Reported measurements

Measurements on (NH4)3ZrF7 (Fm-3m) yield a density of 2.2 g/cm³.
By experiment, one obtains for MgO (ceramic, 0 to 5% porosity) a density of 3.58 g/cm³.